Experimental results

When K4Fe3F12 (cation-deficient layered perovskite) is measured, the magnetic order is ferrimagnetic. When Sr2MnO4 (β) is measured, the magnetic order is antiferromagnetic. When UN (Fm-3m, rock salt, collinear) is measured, the magnetic order is antiferromagnetic. When NdMn6Ge6 is measured, the magnetic order is ferromagnetic.